Measured properties

composition & method & unit cell \\
\hline
Sr(Cr0.5W0.5)O3 (perovskite, (NH4)3FeF6 type) & experiment & a = 7.82 Å \\